Measured properties

## CaLaBaCu2.88Fe0.12O7
Experimental results
superconducting temperature: 50 K

## Nb3Ge (Pm-3n, A15, CVD deposit, unirradiated, transition midpoint)
Experimental results
superconducting temperature: 20.3 K

## Pd0.9Rh0.1H (hydrogen content nominal)
Experimental results
superconducting temperature: 4 K

## HoMo6S8 (re-entrant, normal again below magnetic ordering)
Experimental results
superconducting temperature: 2 K

## PbMo6S8 (Chevrel phase)
Experimental results
superconducting temperature: 14.7 K

## La1.7Tb0.1Sr0.2CuO4 (onset, nominal oxygen content)
Experimental results
superconducting temperature: 30 K

## CaPtSi3 (BaNiSn3 type)
Experimental results
superconducting temperature: 2.3 K

## YBa2Cu3O7 (Pmmm, orthorhombic)
Experimental results
superconducting temperature: 90 K